According to lab measurements, CaF2 (Hill average of single-crystal constants, 273.1 K) has a Poisson's ratio of 0.284.

According to lab measurements, Ca3Al2(SiO4)3 (grossular garnet, isotropic average from elastic moduli, 600 K) has a Poisson's ratio of 0.239.